Reported measurements

| composition | refractive index, experimental |
|---|---|
| Si (at 600 nm) | 3.943 |
| LiNb0.19Ta0.81O3 (at 800 nm, in the basal plane, 293 K) | 2.1702 |
| SrSO4 (Pnma, at 589 nm, celestite, middle principal value) | 1.624 |
| (NH4)3H(SO4)2 (at 589 nm, letovicite, artificial, greatest principal value) | 1.526 |
| Ca3Cr2(SiO4)0.4(OH)10.4 (powder, at 589 nm, hydrogarnet) | 1.722 |
| Ca1.78Na0.32K0.13Al3.61Si8.29O24(H2O)12.49 (at 589 nm, chabazite, natural mineral, biaxial, middle principal value) | 1.4852 |
| Ge (at 10600 nm, rounded nominal value) | 4 |
| LiAl(Si2O5)2 (at 589 nm, middle principal value) | 1.51 |
| MgSiO3 (at 589 nm, enstatite, mean index) | 1.659 |
| CaAl2Si4O12(H2O)2 (C2/c, at 589 nm, wairakite, least principal value) | 1.498 |
| Mn3Al2(SiO4)3 (Ia-3d, at 589 nm, spessartite garnet, natural gem) | 1.81 |
| KGaGe3O8 (at 589 nm, feldspar, greatest principal value) | 1.628 |
| Na0.784Ca0.216Al1.216Si2.784O8 (at 589 nm, plagioclase (oligoclase), high-temperature, middle principal value) | 1.544 |
| ZnS (at 360 nm, hexagonal, 6mm, in the basal plane) | 2.705 |
| Ba2NaNb5O15 (at 633 nm, orthorhombic tungsten bronze, greatest principal value, 298 K) | 2.326 |
| TeO2 (Pbca, at 589 nm, tellurite, least principal value) | 2 |
| K0.95Na0.05Ta0.57Nb0.43O3 (at 632.8 nm) | 2.237 |
| Mg7Si8O22(OH)2 (at 589 nm, anthophyllite, mean index, natural asbestos fibre) | 1.61 |
| TlBr (high-frequency electronic limit, n infinity) | 2.271 |
| SiC (at 589 nm, carborundum, along c) | 2.697 |
| BaF2 (at 10300 nm, thin-film databook value) | 1.4 |
| NiSO4(H2O)7 (at 589 nm, morenosite, middle principal value) | 1.49 |
| NaNO2 (at 589 nm, least principal value) | 1.34 |
| Cu2Cl(OH)3 (at 589 nm, atacamite, greatest principal value) | 1.88 |
| Co0.1Mg0.9Al2O4 (spinel, fired with boric acid addition) | 1.736 |
| Al (at 2480 nm) | 3.072 |
| SiO2 (amorphous, at 193 nm, fused silica) | 1.563 |
| NaCa4(Al9Si27O72)(H2O)30 (at 589 nm, stilbite, greatest principal value) | 1.501 |
| NH4NaHPO4(H2O)4 (at 589 nm, monoclinic, greatest principal value) | 1.469 |
| Ge (film, in the infrared) | 4 |
| Mg3Si2O5(OH)4 (at 589 nm, antigorite, mean of principal indices) | 1.567 |
| Mn9(SiO4)4(OH)2 (at 589 nm, jerrygibbsite, natural, about 13% of Mn replaced by Zn, Mg, Ca, Fe, least principal value) | 1.772 |